In the laboratory, YBa2Cu3O7 (film, onset, ink-jet printed tracks on SrTiO3, BaCuOx impurity, resistivity not fully zero) shows a superconducting temperature of 88.6 K.
According to lab measurements, YBa2Cu3O7 (ceramic, orthorhombic 123, zero resistance, sol-gel (CT) sample) has a superconducting temperature of 90 K.